The energy gap of GeFe₂O₄ is 2.3 eV.

The valence and conduction bands of LiGaGe₂Se₆ are separated by about 2.64 eV.